Values from experiment

Ca8(UO2)4(CO3)12(H2O)21 (pseudomarkeyite) by measurement -> unit cell a = 17.531 Å, b = 18.555 Å, c = 9.13 Å
TiS2 (C6) by measurement -> unit cell a = 3.405 Å, c = 5.691 Å
SiO2 (quartz) by measurement -> unit cell a = 4.9 Å, c = 5.4 Å
Fe35Ni25Co15Cr20Al5 (polycrystal, fcc, nominal composition, annealed at 900 C for 100 h and 1000 C for 50 h, oxide removed) by measurement -> unit cell a = 3.586 Å
CrO1.972F0.028 (P42/mnm, rutile) by measurement -> unit cell a = 4.423 Å, c = 2.918 Å
LaCr(CN)6(H2O)5 (P63/m) by measurement -> unit cell a = 7.705 Å, c = 14.816 Å
Pb0.99K0.01Te0.70Se0.25S0.05 by measurement -> unit cell a = 6.355 Å
LuGaMgO4 (R-3m, (1,1)-type) by measurement -> unit cell a = 3.418 Å
Te2(SO4)O3 by measurement -> unit cell a = 4.676 Å, b = 8.911 Å, c = 6.879 Å
Cs13In6Nb2As10 (triclinic) by measurement -> unit cell a = 9.556 Å, b = 9.629 Å, c = 13.907 Å
KY3F10 (Fm-3m, KY3F10 type) by measurement -> unit cell a = 11.542 Å
LaFe4As12 (Im-3, filled skutterudite) by measurement -> unit cell a = 8.325 Å
MnAs (MnP type (B31), Pbnm setting) by measurement -> unit cell a = 6.39 Å
K14Al14Si14O56(H2O)12 (powder, zeolite M, tetragonal, hydrated, cell dimensions uncertain) by measurement -> unit cell a = 13.1 Å, c = 10.5 Å
Ni10P3Sn5 (Ni10P3Sn5 type, triclinic, annealed at 700 °C, in Ni-P-Sn multiphase sample) by measurement -> unit cell a = 6.46 Å
Sr(NO3)2 (powder, cubic, 298 K) by measurement -> unit cell a = 7.78 Å
Ti2Cs(PO4)3 (R-3c, rhombohedral) by measurement -> unit cell a = 8.31 Å, c = 23.86 Å
Na2B4O5(OH)4(H2O)8 (borax, 145 K) by measurement -> unit cell a = 11.884 Å, b = 10.603 Å, c = 12.211 Å
Al2O3 (chi, hexagonal, hexagonal cell assignment) by measurement -> unit cell a = 5.57 Å
Ga2Sr (P6/mmm, AlB2 type) by measurement -> unit cell a = 4.345 Å
YBa2Cu4O8 (powder, 124 phase) by measurement -> unit cell a = 3.841 Å, b = 3.872 Å, c = 27.227 Å
YRu3B2 (P6/mmm, hexagonal CeCo3B2 type) by measurement -> unit cell a = 5.481 Å
SiC (8H, 300 K) by measurement -> unit cell a = 3.079 Å, c = 20.147 Å
SnSe (Fm-3m, halite, 298 K) by measurement -> unit cell a = 6.02 Å
NH4Mn(PO3)3 (P-6c2, powder, benitoite type) by measurement -> unit cell a = 6.771 Å, c = 10.026 Å
In2Br4 by measurement -> unit cell a = 7.986 Å, b = 10.385 Å, c = 10.425 Å
CuCl2(H2O)2 by measurement -> unit cell a = 8.126 Å, b = 3.764 Å, c = 7.44 Å
V17Ge31 (tP192 chimney-ladder) by measurement -> unit cell a = 5.91 Å, c = 83.65 Å
Na2Tl4P6O18(H2O)2 by measurement -> unit cell a = 13.215 Å, b = 11.583 Å, c = 6.874 Å
BaTi2Fe4O11 (R-type hexagonal ferrite) by measurement -> unit cell a = 5.847 Å, c = 13.612 Å
VN (Fm-3m, NaCl type) by measurement -> unit cell a = 4.136 Å
FeTiO3 (E2_2 type (ilmenite)) by measurement -> unit cell a = 5.09 Å, c = 14.06 Å